Band gap
- YbMo6Se8: 0 eV
- Mo3Pt: 0 eV